{"formula": "Fe2O3 (R-3c, α, hematite, rounded value)", "source": "measured", "refractive index": 2.9}